In the laboratory, SiO2 (moganite (lutecite), triclinic superstructure, triclinic superstructure cell, gamma 119.11 deg) shows a unit cell of a = 10.024 Å, b = 9.752 Å, c = 10.715 Å.
In the laboratory, Ne (Fm-3m, fcc, below -248.587 C) shows a unit cell of a = 4.462 Å.
According to lab measurements, NaP has a unit cell of a = 6.038 Å, b = 5.643 Å, c = 10.142 Å.
According to lab measurements, KMgCl3(H2O)6 (carnallite) has a unit cell of a = 9.6 Å, b = 16.14 Å, c = 22.52 Å.